Reported measurements

| formula | superconducting temperature [K], measured |
|---|---|
| Hg (solid) | 4.183 |
| TbMo6S8 (Chevrel phase) | 1.65 |
| TiO (Fm-3m, B1 (NaCl type)) | 2.3 |
| La (approximate value) | 5 |
| RhZr2 (I4/mcm, polycrystal, CuAl2 type) | 11 |
| YB2C2 (LaB2C2 type) | 3.6 |
| Nb3Si (P42/n, Ti3P type) | 0.3 |
| AlMo3 (Pm-3n, A15) | 0.58 |